{"formula": "GdIr2 (Fd-3m, cubic Laves)", "source": "experimental", "saturation moment per atom [μB]": 2.28}
{"formula": "Pr3Tl (approximate value, per Pr atom)", "source": "experimental", "saturation moment per atom [μB]": 0.563}
{"formula": "Co7Hf (hexagonal)", "source": "experimental", "saturation moment per atom [μB]": 0.997}
{"formula": "Fe3O4 (Fd-3m, inverse spinel)", "source": "experimental", "saturation moment per atom [μB]": 0.586}
{"formula": "Co2CrGa (spontaneous moment from magnetization)", "source": "experimental", "saturation moment per atom [μB]": 0.752}
{"formula": "CuCr2O4 (spinel)", "source": "experimental", "saturation moment per atom [μB]": 0.103}
{"formula": "TiBe1.5Cu0.5 (from spontaneous magnetization)", "source": "experimental", "saturation moment per atom [μB]": 0.08}
{"formula": "Tm3Fe5O12 (Ia-3d, garnet)", "source": "experimental", "saturation moment per atom [μB]": 0.06}
{"formula": "Ni1.6Co0.4Mn0.8Fe0.2Ga0.8Si0.2 (film, sum of element moments, interdiffused multilayer film)", "source": "experimental", "saturation moment per atom [μB]": 1.27}
{"formula": "La0.7Ca0.3MnO3 (saturation, per formula unit)", "source": "experimental", "saturation moment per atom [μB]": 0.6}
{"formula": "CoS2 (along [100], 2 K)", "source": "experimental", "saturation moment per atom [μB]": 0.309}
{"formula": "Lu2Fe14B (4.2 K)", "source": "experimental", "saturation moment per atom [μB]": 1.66}
{"formula": "Fe0.89Cr0.11 (Im-3m, ferrite (bcc))", "source": "experimental", "saturation moment per atom [μB]": 2}
{"formula": "Ni3Mn (ordered, annealed 3 weeks at 470 C, extrapolated to infinite field and 0 K, 0 K)", "source": "experimental", "saturation moment per atom [μB]": 1.015}
{"formula": "PbFe12O19 (hexaferrite)", "source": "experimental", "saturation moment per atom [μB]": 0.613}
{"formula": "Ni0.9140Si0.0860 (solid solution, from saturation magnetisation at 0 K, 0 K)", "source": "experimental", "saturation moment per atom [μB]": 0.26}
{"formula": "Na5Cr3F14 (chiolite, 4.2 K)", "source": "experimental", "saturation moment per atom [μB]": 0.135}
{"formula": "Gd2Ni7 (probably not fully saturated)", "source": "experimental", "saturation moment per atom [μB]": 1.406}
{"formula": "NiFe1.25Al0.75O4 (Fd-3m, spinel, quenched from 1623 K, 0 K)", "source": "experimental", "saturation moment per atom [μB]": 0.0829}
{"formula": "Co2FeAl (polycrystal, B2, not annealed)", "source": "experimental", "saturation moment per atom [μB]": 1.32}
{"formula": "Fe3O4", "source": "experimental", "saturation moment per atom [μB]": 0.581}
{"formula": "Co", "source": "experimental", "saturation moment per atom [μB]": 1.716}
{"formula": "YCo4B", "source": "experimental", "saturation moment per atom [μB]": 0.443}
{"formula": "Co (at absolute zero)", "source": "experimental", "saturation moment per atom [μB]": 1.72}
{"formula": "Fe (given as unpaired electrons per atom)", "source": "experimental", "saturation moment per atom [μB]": 2.2}
{"formula": "Ho3Fe5O12 (Ia-3d, garnet)", "source": "experimental", "saturation moment per atom [μB]": 0.76}
{"formula": "Ni0.7Ti0.3Fe2O4 (Fd-3m, spinel, 10 K)", "source": "experimental", "saturation moment per atom [μB]": 0.1854}
{"formula": "La(Fe0.846Si0.154)13 (4.2 K)", "source": "experimental", "saturation moment per atom [μB]": 1.53}
{"formula": "MnCo2O4", "source": "experimental", "saturation moment per atom [μB]": 0.0057}
{"formula": "UGaIr (P-62m, polycrystal, Fe2P type, spontaneous moment, 4.2 K)", "source": "experimental", "saturation moment per atom [μB]": 0.333}
{"formula": "Ni0.8Ti0.2Fe2O4 (Fd-3m, spinel, 10 K)", "source": "experimental", "saturation moment per atom [μB]": 0.2361}
{"formula": "FeCr2O4", "source": "experimental", "saturation moment per atom [μB]": 0.11}